Experimental results

Cu (adiabatic, Voigt-Reuss-Hill average, 298 K) | experimental | bulk modulus 144.9 GPa
MgCO3 | experimental | bulk modulus 117 GPa
SiO2 (Fd-3, dodecasil-3C) | experimental | bulk modulus 26 GPa
Cd (P63/mmc, hcp, self-consistent average of single-crystal elastic constants, 298 K) | experimental | bulk modulus 54.1 GPa
MgAl2O4 (spinel, from single-crystal elastic constants) | experimental | bulk modulus 196 GPa
Mg2Si2O6 (Pbca, orthoenstatite, fit to data below 4 GPa) | experimental | bulk modulus 96 GPa
Ni (approximate typical value) | experimental | bulk modulus 170 GPa
Na (299 K) | experimental | bulk modulus 6.6 GPa
Ag (measurement temperature between 1 and 300 K) | experimental | bulk modulus 100.7 GPa
Yb2BaCuO5 | experimental | bulk modulus 170 GPa
Na4OI2 (tetragonal) | experimental | bulk modulus 52 GPa
ZrC (isothermal, 298 K) | experimental | bulk modulus 195 GPa
NaI (Fm-3m, rock salt, adiabatic, 295 K) | experimental | bulk modulus 15.92 GPa
Al2SiO5 (andalusite, Reuss average from single-crystal constants) | experimental | bulk modulus 158 GPa
Al (from single-crystal elastic constants, 373.2 K) | experimental | bulk modulus 78.6 GPa
MgO (Fm-3m, rock salt, isothermal, from single-crystal elastic constants, 298 K) | experimental | bulk modulus 160.02 GPa
Fe2SiO4 (Pnma, olivine) | experimental | bulk modulus 124 GPa
Mg (hexagonal, Reuss value from single-crystal elastic constants, 0 K) | experimental | bulk modulus 36.9 GPa
Zn3V2O8 (powder, kagome staircase, 298 K) | experimental | bulk modulus 120 GPa
CaF2 (cubic, 298 K) | experimental | bulk modulus 84.7 GPa
CaF2 (Fm-3m, fluorite, low-temperature limit) | experimental | bulk modulus 88.2 GPa
Be3Al2Si6O18 (beryl, adiabatic, 298 K) | experimental | bulk modulus 181 GPa
MgO (Fm-3m, polycrystal, periclase, isothermal, 307.6 K) | experimental | bulk modulus 169 GPa
Mg3Al2Si3O12 (pyrope, garnet, adiabatic, 298 K) | experimental | bulk modulus 172.8 GPa